Experimental results

Mg1.98Zn0.02Al4Si5O18 (hexagonal cordierite (indialite structure), average over axes, (2a+c)/3, 298 to 1083 K) by measurement -> linear thermal expansion coefficient 1.46 10⁻⁶/K
LaCoO3 (perovskite) by measurement -> linear thermal expansion coefficient 21.6 10⁻⁶/K
Na (recommended values, 293 K) by measurement -> linear thermal expansion coefficient 71 10⁻⁶/K
ZrO2 (tetragonal, along a) by measurement -> linear thermal expansion coefficient 10.8 10⁻⁶/K
LuVO4 (I41/amd, zircon, along a, 298 to 1273 K) by measurement -> linear thermal expansion coefficient 3.62 10⁻⁶/K
U3Si2 (tetragonal, 293 to 1223 K) by measurement -> linear thermal expansion coefficient 14.6 10⁻⁶/K
La (10 K) by measurement -> linear thermal expansion coefficient -0.45 10⁻⁶/K
KH2PO4 (KDP type, mean over the temperature range investigated, in the basal plane) by measurement -> linear thermal expansion coefficient 26.9 10⁻⁶/K
ZrO2 (P42/nmc, tetragonal) by measurement -> linear thermal expansion coefficient 12 10⁻⁶/K
C (Fd-3m, diamond, averaged value) by measurement -> linear thermal expansion coefficient 1.18 10⁻⁶/K
Mg (P63/mmc, in the basal plane) by measurement -> linear thermal expansion coefficient 24.4 10⁻⁶/K
FeO (wustite, 1273 K) by measurement -> linear thermal expansion coefficient 18 10⁻⁶/K
Sm2O3 (ceramic, 99% dense, 99.9% pure, 373 to 1273 K) by measurement -> linear thermal expansion coefficient 9.9 10⁻⁶/K
Sb (273 to 373 K) by measurement -> linear thermal expansion coefficient 10.4 10⁻⁶/K
TiC by measurement -> linear thermal expansion coefficient 7.61 10⁻⁶/K
C (graphite, along c, 100 K) by measurement -> linear thermal expansion coefficient 17.6 10⁻⁶/K
Zn (253 to 373 K) by measurement -> linear thermal expansion coefficient 26.3 10⁻⁶/K
Sn (along c, 4 K) by measurement -> linear thermal expansion coefficient 0.075 10⁻⁶/K
W (293 K) by measurement -> linear thermal expansion coefficient 4.51 10⁻⁶/K
C (graphite, along c, 950 K) by measurement -> linear thermal expansion coefficient 29.2 10⁻⁶/K
BeO (P63mc, wurtzite, along a, 1348 K) by measurement -> linear thermal expansion coefficient 11 10⁻⁶/K
Re (in the basal plane, 293 to 1200 K) by measurement -> linear thermal expansion coefficient 7 10⁻⁶/K
BaY2O4 (298 to 1273 K) by measurement -> linear thermal expansion coefficient 10.8 10⁻⁶/K
Sr2MgWO6 (Fm-3m, cubic perovskite, 573 to 1473 K) by measurement -> linear thermal expansion coefficient 12.1 10⁻⁶/K